Measured properties

Be (for Ag, in the basal plane, 929 to 1170 K) was studied experimentally, and its activation energy of diffusion equals 181 kJ/mol. As measured, Mo (for Mo, 2000 to 2200 K) is found to have an activation energy of diffusion of 465 kJ/mol. As measured, ZrO2 (for Zr) is found to have an activation energy of diffusion of 309.4 kJ/mol. As measured, NaAlSi3O8 (albite, hydrous conditions, for O, along c) is found to have an activation energy of diffusion of 89 kJ/mol. CuAl2 (film, θ, from interdiffusion in Cu-Al thin-film double layers, for Al, 433 to 523 K) was studied experimentally, and its activation energy of diffusion equals 121 kJ/mol. U0.11Zr0.89 (polycrystal, for Zr, 1173 to 1338 K) was studied experimentally, and its activation energy of diffusion equals 205.6 kJ/mol. As measured, Ni (polycrystal, chemical diffusion, 0 at.% Sn limit, for Sn, 1223 to 1473 K) is found to have an activation energy of diffusion of 260 kJ/mol. As measured, Hf (β (bcc), for Hf) is found to have an activation energy of diffusion of 159.2 kJ/mol. As measured, NaAlSi3O8 (powder, albite, in CO2 at 0.1 MPa, for O, 1023 to 1223 K) is found to have an activation energy of diffusion of 90 kJ/mol. As measured, Ta (polycrystal, for Fe, 2053 to 2330 K) is found to have an activation energy of diffusion of 329.9 kJ/mol. As measured, Ni0.422Pd0.578 (chemical interdiffusion, for Ni, 900 to 1200 K) is found to have an activation energy of diffusion of 209.3 kJ/mol. Ti (polycrystal, β, first term (Q1) of two-exponential fit, for Mn, 1203 to 1923 K) was studied experimentally, and its activation energy of diffusion equals 242.8 kJ/mol. As measured, Th (α, fcc, for Th, 998 to 1140 K) is found to have an activation energy of diffusion of 299.8 kJ/mol. As measured, V0.99Zr0.01 (polycrystal, for Zr, 1578 to 1888 K) is found to have an activation energy of diffusion of 376 kJ/mol. As measured, Ti (polycrystal, β, for U, 1173 to 1673 K) is found to have an activation energy of diffusion of 122.7 kJ/mol. Zr (α, chemical diffusion, 1.15 at% Pu, for Pu, 973 to 1073 K) was studied experimentally, and its activation energy of diffusion equals 272.4 kJ/mol. As measured, Fe0.247Ni0.753 (polycrystal, for W) is found to have an activation energy of diffusion of 317 kJ/mol. Co (Fm-3m, β, fcc, for Co) was studied experimentally, and its activation energy of diffusion equals 283.4 kJ/mol. As measured, Th (beta, for C, 1713 to 1953 K) is found to have an activation energy of diffusion of 113 kJ/mol. As measured, Ca (for U, 773 to 973 K) is found to have an activation energy of diffusion of 146 kJ/mol. Ti (dilute, for Ni) was studied experimentally, and its activation energy of diffusion equals 137 kJ/mol. As measured, Nb (Im-3m, bcc, for N) is found to have an activation energy of diffusion of 146 kJ/mol. CaMgSi2O6 (diopside, for Sr, along c) was studied experimentally, and its activation energy of diffusion equals 511 kJ/mol. As measured, CsBr (for Xe, 530 to 850 K) is found to have an activation energy of diffusion of 140 kJ/mol.